Researchers measured Se and found that its melting point is 494 K.
Researchers measured ZnAl2O4 and found that its melting point is 2100 K.
When NbC0.79 is measured, the melting point is 3873 K.
When RbOH (β) is measured, the melting point is 658 K.
When LaCrO3 is measured, the melting point is 2770 K.
Researchers measured GaTe (layered) and found that its melting point is 1097 K.
When SO3 (β) is measured, the melting point is 305.7 K.
Researchers measured Eu (Im-3m, bcc) and found that its melting point is 1090 K.
When Tm is measured, the melting point is 1818 K.
When SiO2 (β-cristobalite) is measured, the melting point is 1998 K.
When MgO is measured, the melting point is 3033 K.
Researchers measured CoCl2 and found that its melting point is 989 K.
Researchers measured Nb (marked uncertain) and found that its melting point is 2740 K.
Researchers measured Bi (A7) and found that its melting point is 544 K.
When Ga2Te3 (maximum melting temperature) is measured, the melting point is 1083 K.
When Y2O3 (distorted CaF2 type) is measured, the melting point is 2706 K.
When MoNb is measured, the melting point is 2833 K.
Researchers measured TiO2 (P42/mnm, rutile) and found that its melting point is 2113 K.
When TlCl0.7Br0.3 (KRS-6, nominal composition) is measured, the melting point is 697 K.
When GeO2 (P3121, polycrystal, α-quartz type) is measured, the melting point is 1387 K.
Researchers measured Tl2O (hexagonal) and found that its melting point is 852 K.
Researchers measured WOCl4 (tetragonal) and found that its melting point is 484 K.
When Na is measured, the melting point is 372.7 K.
When La2SiO5 is measured, the melting point is 2200 K.
Researchers measured CdO (Fm-3m, halite) and found that its melting point is 1700 K.
Researchers measured Zr (beta) and found that its melting point is 2130 K.
When ZnO is measured, the melting point is 2250 K.
When Mo4O11 (oP60, incongruent, to MoO2 and liquid) is measured, the melting point is 1091 K.
Researchers measured Ta2C (β) and found that its melting point is 3602 K.
Researchers measured BrF5 (solid) and found that its melting point is 212.65 K.
Researchers measured LiNbO3 (R3c, congruent composition) and found that its melting point is 1530 K.
Researchers measured Rb2Si4O9 and found that its melting point is 1173 K.